Q: What static permittivity has been measured for SiO2 (amorphous, film, low-frequency)?
A: 3.9.

Q: What static permittivity has been measured for Bi2S3 (Pnma, orthorhombic, in the basal plane)?
A: 38.

Task: give the experimental result for BaTiO3 (ceramic, undoped, sintered at 1400 C).
Answer: static permittivity 3173

Q: What static permittivity has been measured for Ag3AsS3 (R3c, proustite, eps33, unclamped, at 20 MHz, along c)?
A: 20.

Task: give the experimental result for BaTiO3 (representative value).
Answer: static permittivity 1200

Q: What static permittivity has been measured for BaNd2Ti5O14 (ceramic)?
A: 80.

Task: give the experimental result for I2 (component eps11, at 0.05-10 MHz, along a, 298 K).
Answer: static permittivity 6

Q: What static permittivity has been measured for Si3N4 (amorphous, film, approximate)?
A: 7.5.

Q: What static permittivity has been measured for Zr0.8Sn0.2TiO4 (ceramic, microwave frequency, coprecipitated powder, sintered at 1250 C)?
A: 40.9.

Task: give the experimental result for Ca0.5Pb0.5Mg0.1667Nb0.3333Ti0.5O3 (ceramic, at microwave frequencies).
Answer: static permittivity 197.8

Q: What static permittivity has been measured for Ca2SmNbO6 (ceramic, at 9.4 GHz)?
A: 20.9.

Task: give the experimental result for BaTiO3 (ferroelectric perovskite, 4mm, clamped (constant strain), in the basal plane).
Answer: static permittivity 2000

Q: What static permittivity has been measured for La2O3 (hexagonal)?
A: 27.

Task: give the experimental result for AlAs (F-43m, zincblende, 300 K).
Answer: static permittivity 10.1

Task: give the experimental result for PbMg0.24Nb0.48Ti0.28O3 (PMN-28%PT, along b).
Answer: static permittivity 1090

Q: What static permittivity has been measured for ZnGa2O4 (ceramic, spinel)?
A: 9.8.

Task: give the experimental result for As2Se3 (amorphous).
Answer: static permittivity 9

Task: give the experimental result for K3Li2Nb5O15 (tetragonal, along a, 298 K).
Answer: static permittivity 309

Q: What static permittivity has been measured for RbH2AsO4 (paraelectric, point group -42m, unclamped (constant stress), in the basal plane)?
A: 41.

Q: What static permittivity has been measured for AlN (ceramic, at 1 MHz, sintered substrate with a few % sintering aid)?
A: 9.

Q: What static permittivity has been measured for KH2PO4 (in the basal plane, 298 K)?
A: 45.

Q: What static permittivity has been measured for Al2O3 (ceramic, 99.5% alumina, at 1 MHz)?
A: 9.9.

Task: give the experimental result for CuSO4(H2O) (at 1.6 MHz).
Answer: static permittivity 7

Q: What static permittivity has been measured for CaF2 (at 100 kHz)?
A: 6.76.

Task: give the experimental result for Sn (gray tin, diamond).
Answer: static permittivity 24

Task: give the experimental result for K0.38Na0.58Li0.04Nb0.91Ta0.05Sb0.04O3.
Answer: static permittivity 1327

Q: What static permittivity has been measured for BaTiO3 (constant stress, [111]-poled, engineered domains, domain size 14 um, along [111])?
A: 1962.

Q: What static permittivity has been measured for Ba0.95Ca0.05Ti0.93Zr0.07O3 (ceramic)?
A: 1950.

Task: give the experimental result for SrTiO3 (at microwave frequency).
Answer: static permittivity 304

Task: give the experimental result for Y2O3 (film, 20 nm sputtered film on Si, annealed at 800 C in O2).
Answer: static permittivity 12

Task: give the experimental result for K0.9Na0.1Ba2Nb5O15 (along c, 298 K).
Answer: static permittivity 65

Task: give the experimental result for PbTiO3 (film, epitaxial thin film on MgO).
Answer: static permittivity 97